Reported measurements

Researchers measured Eu3Fe5O12 (garnet, first analysis, two Eu sites not distinguished, for Eu) and found that its hyperfine field is 600 kOe.
When FeS (powder, troilite, in Mbale L5 chondrite, for Fe, 295 K) is measured, the hyperfine field is 312 kOe.
When Fe2O3 (R-3c, hematite, for Fe, 77 K) is measured, the hyperfine field is 527 kOe.
When Mn4N (ε, Mn_II site, characteristic peak of broad spectrum, parallel to magnetisation, for Mn, 300 K) is measured, the hyperfine field is 32 kOe.
When MnF2 (total internal field at 19F nucleus, approximate, for F, 4.2 K) is measured, the hyperfine field is 40 kOe.
Researchers measured FeCr2S4 (Fd-3m, spinel, Fe2+ site, for Fe) and found that its hyperfine field is 206 kOe.
When Fe35Ni34SnCr10B20 (amorphous, most probable field of distribution, for Fe, 77 K) is measured, the hyperfine field is 188 kOe.
Researchers measured PdMnSb (F-43m, C1b, for Sb, 100 K) and found that its hyperfine field is 307 kOe.
Researchers measured FeOOH (δ, tetrahedral site, for Fe, 77 K) and found that its hyperfine field is 525 kOe.
Researchers measured Fe0.921C0.079 (martensite, Fe nearest neighbour to tetrahedral C, for Fe, 77 K) and found that its hyperfine field is 320 kOe.
Researchers measured La2CuO4 (orthorhombic, La site, approximate, component along ordered spin axis, for La) and found that its hyperfine field is 1 kOe.
Researchers measured La0.8Sr0.2FeO3 (powder, Fe3+ sextet, 4% abundance, for Fe, 150 K) and found that its hyperfine field is 524 kOe.
Researchers measured Fe0.7Si0.3 (amorphous, for Fe) and found that its hyperfine field is 200 kOe.
Researchers measured Ca0.1Gd2.9Sn0.1Fe4.9O12 (garnet, octahedral a site, for Sn, 77 K) and found that its hyperfine field is 208 kOe.
Researchers measured Ho2Fe17N2.6 (18f site average, for Fe, 85 K) and found that its hyperfine field is 320 kOe.
When Fe0.9824C0.0176 (martensite, Fe next-nearest neighbour to octahedral C, for Fe, 298 K) is measured, the hyperfine field is 304 kOe.
Researchers measured EuLiH3 (Pm-3m, cubic perovskite, extrapolated to 0 K, for Eu, 0 K) and found that its hyperfine field is 251 kOe.
When Bi0.8La0.2FeO3 (ceramic, sextet 2, spin-modulated structure, for Fe, 298 K) is measured, the hyperfine field is 496 kOe.
Researchers measured K2FeF5 (powder, saturation value at 0 K, for Fe, 0 K) and found that its hyperfine field is 410 kOe.
When FeCo (Pm-3m, powder, ordered CsCl type, dilute 119Sn impurity (1 at.% Sn) at Co site; field sign negative, for Sn, 0 K) is measured, the hyperfine field is 268 kOe.
When Fe3(PO4)2(H2O)8 (vivianite, Fe(1) site, for Fe, 5 K) is measured, the hyperfine field is 268 kOe.
When Fe2O3 (γ (spinel), octahedral B site, for Fe, 298 K) is measured, the hyperfine field is 499 kOe.
Researchers measured MnTiO3 (I, dilute Fe probe, for Fe, 4.2 K) and found that its hyperfine field is 34 kOe.
Researchers measured KFe4(OH)4(AsO4)3(H2O)8 (pharmacosiderite, Fe3+ site, for Fe, 1.5 K) and found that its hyperfine field is 430 kOe.
Researchers measured Fe3O4 (orthorhombic, octahedral B site, Fe3+, for Fe, 85 K) and found that its hyperfine field is 510 kOe.
When Th2Fe17N2.6 (6c site, for Fe, 85 K) is measured, the hyperfine field is 357 kOe.
When FeF2 (Fe2+, for Fe, 0 K) is measured, the hyperfine field is 340 kOe.
Researchers measured Fe3Al (A site, ordered alloy, for Fe, 298 K) and found that its hyperfine field is 210 kOe.
Researchers measured Fe3C (Pnma, cementite, D0_11, site I, for Fe, 298 K) and found that its hyperfine field is 208 kOe.
Researchers measured Cu2MnSn (for Mn, 0 K) and found that its hyperfine field is 234 kOe.
Researchers measured FeOOH (powder, goethite, microcrystalline sample, for Fe, 78 K) and found that its hyperfine field is 495 kOe.
When FeF3 (Fe3+, for Fe, 4 K) is measured, the hyperfine field is 622 kOe.